compound, source, density [kg/m³]
Cr (1600 K), experimental, 6830
"Al23O27N5 (ceramic, γ-AlON, cubic spinel structure)", experimental, 3670
TiO (NaCl-related), experimental, 4927
MgAl2O4 (spinel), experimental, 3581